Laboratory data

In the laboratory, SbSI shows a unit cell of a = 8.527 Å, b = 4.092 Å, c = 10.145 Å. In the laboratory, MnP (B31) shows a unit cell of a = 5.241 Å, b = 3.181 Å, c = 5.903 Å. According to lab measurements, ZnGa2O4 (Fd-3m, spinel) has a unit cell of a = 8.331 Å. According to lab measurements, SiB2.89 (R-3m, B4C type, rhombohedral, hexagonal axes; originally reported as SiB4) has a unit cell of a = 6.319 Å, c = 12.713 Å. In the laboratory, TbFe6Ge6 (P6/mmm, YCo6Ge6 type) shows a unit cell of a = 5.106 Å, c = 4.055 Å. According to lab measurements, Te (A8) has a unit cell of a = 4.46 Å, c = 5.92 Å. According to lab measurements, Sn2SI2 (β) has a unit cell of a = 17.475 Å, b = 4.412 Å, c = 25.39 Å. According to lab measurements, Bi2Te3 (rhombohedral) has a unit cell of a = 4.38 Å, c = 30.5 Å. In the laboratory, LaGa0.68Sn0.31Sb2 (LaSn0.75Sb2 type) shows a unit cell of a = 4.378 Å, b = 23.017 Å, c = 4.422 Å. In the laboratory, Zn3P2 (Zn3P2 type) shows a unit cell of a = 8.11 Å, c = 11.47 Å. According to lab measurements, LiAlMnO4 (spinel, sintered in 1 atm O2, contains some Mn3+) has a unit cell of a = 8.12 Å. According to lab measurements, AgNd5Se8 (I-43d, cubic, Th3P4 type) has a unit cell of a = 8.858 Å.